Laboratory data

GdVO3 (orthorhombic) was studied experimentally, and its unit cell equals a = 5.345 Å, b = 5.623 Å, c = 7.638 Å.

As measured, PbFe12O19 (P63/mmc, magnetoplumbite, along a, 298 K) is found to have a unit cell of a = 5.87 Å.